[measured] MnCl2 (for Mn): effective paramagnetic moment = 5.73 μB
[measured] DyBa2Cu3O6.82 (orthorhombic, as grown in O2, for Dy): effective paramagnetic moment = 10.45 μB